Si (for Sn) by measurement -> diffusion prefactor D0 216000 cm²/s
Ti3Al (α2, Ti-(25-35) at.% Al, for Al) by measurement -> diffusion prefactor D0 2320 cm²/s
Al0.9995Si0.0005 (polycrystal, for Zn, 673 to 837 K) by measurement -> diffusion prefactor D0 0.23 cm²/s
InAs (for As, 1013 to 1173 K) by measurement -> diffusion prefactor D0 3e+07 cm²/s